{"formula": "Mo (Im-3m, bcc, 298 K)", "source": "measured", "elastic constant C12 [GPa]": 172}
{"formula": "Mo (cubic, 298 K)", "source": "measured", "elastic constant C12 [GPa]": 176}
{"formula": "Ag0.9378Pd0.0622 (298 K)", "source": "measured", "elastic constant C12 [GPa]": 96}
{"formula": "Mg (adiabatic, 298 K)", "source": "measured", "elastic constant C12 [GPa]": 26}